SrCu0.1Ru0.9O3 (1% 57Fe doped) by measurement -> Curie temperature 155 K
Er0.7Dy0.3 (transition to conical ferromagnetic structure) by measurement -> Curie temperature 38 K
Ho2Co7B3 by measurement -> Curie temperature 333 K
GdFeSi (P4/nmm, PbFCl type) by measurement -> Curie temperature 135 K
ErFe4B (P6/mmm, CeCo4B type) by measurement -> Curie temperature 620 K
Pd0.95Ni0.05 (polycrystal, hydrogen-free, arc melted) by measurement -> Curie temperature 62.7 K
YFe11Ti by measurement -> Curie temperature 520 K
EuFe2P2 (Eu sublattice ordering, approximate) by measurement -> Curie temperature 30 K
Pr2Fe23B3 (I-43d) by measurement -> Curie temperature 642 K
La0.825Sr0.175MnO3 (perovskite) by measurement -> Curie temperature 300 K
GdNiIn (P-62m, ZrNiAl type) by measurement -> Curie temperature 94 K
PuFe2 (Fd-3m, C15 cubic Laves, approximate) by measurement -> Curie temperature 600 K
Ni0.9Zn0.1Fe2O4 (polycrystal) by measurement -> Curie temperature 798 K
Tb3Fe5O12 (Ia-3d, garnet, ferrimagnetic ordering, listed as Neel temperature) by measurement -> Curie temperature 568 K
CePt (approximate value) by measurement -> Curie temperature 6 K
Fe0.799Zn0.201 (polycrystal, bcc) by measurement -> Curie temperature 925 K
CdCr2S4 (Fd-3m, spinel) by measurement -> Curie temperature 80 K
FeCr2S4 (Fd-3m, spinel) by measurement -> Curie temperature 180 K
HoCo3H4.2 (γ hydride) by measurement -> Curie temperature 15 K
Sm0.58Sr0.42MnO3 by measurement -> Curie temperature 130 K
UPt (approximate, compositions near UPt) by measurement -> Curie temperature 30 K
Ho (ferro- or ferrimagnetic to antiferromagnetic on heating) by measurement -> Curie temperature 20 K
Fe3O4 (magnetite, spinel) by measurement -> Curie temperature 856 K
HoRh4B4 by measurement -> Curie temperature 6.7 K